Laboratory data

compound & method & bond length [Å] \\
\hline
TlCl (Fm-3m, NaCl type (B1), for Tl-Cl) & experiment & 3.2 \\
ZrSiO4 (I41/amd, zircon, four longer of eight Zr-O bonds, for Zr-O) & experiment & 2.3 \\
Co2SiO4 (Fd-3m, spinel (γ), average over polyhedra, for Si-O, 298 K) & experiment & 1.6 \\
PrN (Fm-3m, rocksalt, for Pr-N) & experiment & 2.6 \\
AgF (Fm-3m, NaCl type, for Ag-F) & experiment & 2.5 \\
K2MnCl4(H2O)2 (to water O, for Mn-O) & experiment & 2.2 \\
Rh(NH3)5Cl3 (Pnma, for Rh-Cl) & experiment & 2.4 \\
Mn0.98CoGe (Pnma, TiNiSi type, for Mn-Ge, 296 K) & experiment & 2.6 \\
KCl (Fm-3m, NaCl structure, for K-Cl, 298 K) & experiment & 3.1 \\
Ba2Cu(OH)6 (distorted K2PtCl6 type, four short bonds of elongated octahedron, for Cu-O) & experiment & 2 \\
TbAs (Fm-3m, NaCl type (B1), for Tb-As) & experiment & 2.9 \\
NH4NCS (for C-S) & experiment & 1.6 \\
Ti (for Ti-Ti) & experiment & 2.9 \\
Zn (P63/mmc, hcp, for Zn-Zn, 298 K) & experiment & 2.7 \\
K (for K-K, 298 K) & experiment & 4.6 \\
(NH4)2SnCl6 (for Sn-Cl) & experiment & 2.4 \\
Al2SiO5 (sillimanite, mean, tetrahedral Al2 site, for Al-O) & experiment & 1.8 \\
Sn (Fd-3m, grey tin, diamond type, for Sn-Sn) & experiment & 2.8 \\
CuPbAsS3 (seligmannite, shortest, Pb(1) site, for Pb-S) & experiment & 2.9 \\
Rb2Pt(CN)4Cl0.30(H2O)3 (P4mm, longer of two intrachain distances, for Pt-Pt, 298 K) & experiment & 2.9 \\
Pt2(NH3)4(OH)2CO3 (for Pt-N) & experiment & 2 \\
FeB (orthorhombic, for Fe-Fe) & experiment & 2.6 \\
CsI (Pm-3m, CsCl structure, for Cs-I, 298 K) & experiment & 4 \\
In2MgS4 (spinel, for In-S) & experiment & 2.6 \\
Ca3Cr2(SiO4)3 (uvarovite, mean over octahedral site, for Cr-O) & experiment & 2 \\
UCo4B4 (P42/nmc, CeCo4B4 type, for B-B) & experiment & 1.7 \\
K2As2F10O(H2O) (As(1) to bridging O, for As-O) & experiment & 1.8 \\
CeB6 (Pm-3m, CaB6 type, intraoctahedral, for B-B) & experiment & 1.8 \\
SrPdF4 (I4/mcm, KBrF4 type, for Sr-F) & experiment & 2.5 \\
Ba (for Ba-Ba) & experiment & 4.3 \\
Mn (cubic, for Mn-Mn, 298 K) & experiment & 2.2 \\
NiSnZr (F-43m, powder, MgAgAs type, for Ni-Zr) & experiment & 2.6 \\